formula, source, grain-boundary energy [J/m²]
"Al (interfacial enthalpy, larger than the free energy)", experimental, 0.6
Au (grain boundary), experimental, 0.38